Laboratory data

## Nd0.5Sr0.5MnO3 (charge-ordered phase, long bond, for Mn-O, along [110], 10 K)
Experimental results
bond length: 2.021 Å